{"formula": "K2SO4 (hexagonal)", "source": "experimental", "heat of fusion [kJ/mol]": 34.7}
{"formula": "CuF2", "source": "experimental", "heat of fusion [kJ/mol]": 55}
{"formula": "LiBr", "source": "experimental", "heat of fusion [kJ/mol]": 17.6}
{"formula": "AgBr", "source": "experimental", "heat of fusion [kJ/mol]": 9.204}
{"formula": "CaSiO3 (wollastonite, metastable congruent melting, 1770 K)", "source": "experimental", "heat of fusion [kJ/mol]": 61.7}
{"formula": "Br2 (solid)", "source": "experimental", "heat of fusion [kJ/mol]": 10.55}
{"formula": "PuF3 (hexagonal)", "source": "experimental", "heat of fusion [kJ/mol]": 54.39}
{"formula": "Mg3(PO4)2 (monoclinic)", "source": "experimental", "heat of fusion [kJ/mol]": 120.67}
{"formula": "WOF4", "source": "experimental", "heat of fusion [kJ/mol]": 5.86}
{"formula": "TiO2", "source": "experimental", "heat of fusion [kJ/mol]": 66.94}
{"formula": "Ag2Te", "source": "experimental", "heat of fusion [kJ/mol]": 8.6}
{"formula": "CdCl2", "source": "experimental", "heat of fusion [kJ/mol]": 30.1}
{"formula": "SrSO4", "source": "experimental", "heat of fusion [kJ/mol]": 35.98}
{"formula": "H2O2 (solid)", "source": "experimental", "heat of fusion [kJ/mol]": 12.51}
{"formula": "BeO", "source": "experimental", "heat of fusion [kJ/mol]": 63.178}
{"formula": "Na2Si2O5", "source": "experimental", "heat of fusion [kJ/mol]": 35.6}
{"formula": "La", "source": "experimental", "heat of fusion [kJ/mol]": 6.192}
{"formula": "PbCl2", "source": "experimental", "heat of fusion [kJ/mol]": 23.6}
{"formula": "Na (cubic)", "source": "experimental", "heat of fusion [kJ/mol]": 2.6}
{"formula": "MgO", "source": "experimental", "heat of fusion [kJ/mol]": 77}
{"formula": "H2O (ice)", "source": "experimental", "heat of fusion [kJ/mol]": 6.0068}
{"formula": "SiO2", "source": "experimental", "heat of fusion [kJ/mol]": 8.1}
{"formula": "CsI", "source": "experimental", "heat of fusion [kJ/mol]": 23.9}
{"formula": "KCN (P213, cubic)", "source": "experimental", "heat of fusion [kJ/mol]": 14.6}
{"formula": "H3PO3 (Pna21)", "source": "experimental", "heat of fusion [kJ/mol]": 12.8}
{"formula": "FeBr2", "source": "experimental", "heat of fusion [kJ/mol]": 50.2}
{"formula": "Rb2CO3", "source": "experimental", "heat of fusion [kJ/mol]": 29.3}
{"formula": "Sb2Se3 (orthorhombic)", "source": "experimental", "heat of fusion [kJ/mol]": 53.8}
{"formula": "Sb2S3", "source": "experimental", "heat of fusion [kJ/mol]": 46.86}
{"formula": "Sm", "source": "experimental", "heat of fusion [kJ/mol]": 8.6}
{"formula": "CuI", "source": "experimental", "heat of fusion [kJ/mol]": 7.9}
{"formula": "InS (orthorhombic)", "source": "experimental", "heat of fusion [kJ/mol]": 36}